La2CuO4 (orthorhombic, 293 K) by measurement -> unit cell a = 5.356 Å, b = 5.401 Å, c = 13.145 Å
RhAsSe (pyrite type, 298 K) by measurement -> unit cell a = 5.934 Å
MoPt (δ, MgCd type) by measurement -> unit cell b = 4.903 Å, c = 4.48 Å
EuSe (Fm-3m, halite, 298 K) by measurement -> unit cell a = 6.191 Å
PdPb2 (I4/mcm, Fe2B type) by measurement -> unit cell a = 6.835 Å, c = 5.821 Å
FeTiO3 (ilmenite) by measurement -> unit cell a = 5.093 Å, c = 14.055 Å
Na2KC60 (polycrystal) by measurement -> unit cell a = 14.025 Å
KCl by measurement -> unit cell a = 6.277 Å
RhSb (MnP type) by measurement -> unit cell a = 5.972 Å, b = 3.862 Å, c = 6.324 Å
Li3CuO3 (P42/mnm, powder, Li3AuO3 type) by measurement -> unit cell a = 8.71 Å, c = 3.58 Å
I2 (orthorhombic) by measurement -> unit cell a = 4.78 Å, b = 7.25 Å, c = 9.77 Å
EuOs4P12 (Im-3, filled skutterudite) by measurement -> unit cell a = 8.079 Å
Sm (R-3m, Sm type, 298 K) by measurement -> unit cell a = 3.628 Å, c = 26.231 Å
GdRh (Pm-3m, CsCl type) by measurement -> unit cell a = 3.443 Å
MoS2 (R3m, 3R) by measurement -> unit cell a = 3.16 Å, c = 18.33 Å
AgMnO4 (monoclinic (H0_9)) by measurement -> unit cell a = 5.64 Å, b = 8.33 Å, c = 7.12 Å